Laboratory data

By experiment, one obtains for Nb (for Fe) a diffusion prefactor D0 of 1.5 cm²/s. Measurements on TaNi3 (chemical interdiffusion in the compound, for Ni, 1423 to 1573 K) yield a diffusion prefactor D0 of 1.7e-05 cm²/s. Measurements on CoGa (polycrystal, for Co) yield a diffusion prefactor D0 of 555 cm²/s. Measurements on Zr (β, 0-41 at.% H, independent of concentration, for H, 1033 to 1283 K) yield a diffusion prefactor D0 of 0.00532 cm²/s. Measurements on U (β, tetragonal, for U, 973 to 1028 K) yield a diffusion prefactor D0 of 0.0135 cm²/s. Measurements on Si (approximate value, for Si) yield a diffusion prefactor D0 of 400 cm²/s. By experiment, one obtains for Nb0.025Zr0.95Mo0.025 (polycrystal, for Nb, 1473 to 1773 K) a diffusion prefactor D0 of 0.076 cm²/s. Measurements on ZnS (for Zn, 1198 to 1213 K) yield a diffusion prefactor D0 of 0.0003 cm²/s. By experiment, one obtains for Cu0.9Zn0.1 (α, chemical interdiffusion coefficient, for Zn, 973 to 1183 K) a diffusion prefactor D0 of 0.13 cm²/s. By experiment, one obtains for Bi2Te3 (C33, for Cu, in the basal plane, 298 to 573 K) a diffusion prefactor D0 of 0.0034 cm²/s. Measurements on Pt (14.9 at.% Ni, for Ni, 1320 to 1670 K) yield a diffusion prefactor D0 of 0.00078 cm²/s. Measurements on Fe (with 0.004% Sn, for Fe, 1323 to 1623 K) yield a diffusion prefactor D0 of 0.645 cm²/s. Measurements on Y (P63/mmc, α, hcp (A3), for Y, along c, 1173 to 1573 K) yield a diffusion prefactor D0 of 0.82 cm²/s. Measurements on Ge (for Cu, 873 to 1023 K) yield a diffusion prefactor D0 of 0.04 cm²/s. Measurements on Be (for Be, 838 to 1338 K) yield a diffusion prefactor D0 of 0.62 cm²/s. By experiment, one obtains for MgAl2O4 (spinel, for O) a diffusion prefactor D0 of 0.0022 cm²/s. Measurements on Pb (for Pb, 463 to 543 K) yield a diffusion prefactor D0 of 1.17 cm²/s. Measurements on Cu (polycrystal, for Cu, 1005 to 1145 K) yield a diffusion prefactor D0 of 0.6 cm²/s. Measurements on V0.995Zr0.005 (polycrystal, for V, 1428 to 2078 K) yield a diffusion prefactor D0 of 0.64 cm²/s. Measurements on Fe (γ, Fe with 0.1% Al, for O) yield a diffusion prefactor D0 of 5.75 cm²/s. Measurements on Fe (Im-3m, α, interstitial mechanism, for N) yield a diffusion prefactor D0 of 0.0047 cm²/s. By experiment, one obtains for Zr (polycrystal, α, possible grain-boundary influence, for Rb, 1033 to 1136 K) a diffusion prefactor D0 of 117 cm²/s. Measurements on Ti (polycrystal, beta, high-energy term of two-exponential fit, for Nb, 1273 to 1873 K) yield a diffusion prefactor D0 of 20 cm²/s. Measurements on W (about 0.1 wt% C, for C, 2073 to 3073 K) yield a diffusion prefactor D0 of 0.00922 cm²/s.